Experimental results

composition & method & microindentation hardness [GPa] \\
\hline
WC (hexagonal) & experiment & 17 \\
Zr2Si (tetragonal) & experiment & 12.3 \\